Values from experiment

As measured, Ba120Zn38Nb76Ga3Ta3O360 (complex perovskite, at microwave frequency) is found to have a static permittivity of 38.
Ba0.9Bi0.1Mg0.067Nb0.033Ti0.9O3 (ceramic) was studied experimentally, and its static permittivity equals 1509.